EuIr₂
Band gap: 0 eV

LaIr₅
Band gap: 0 eV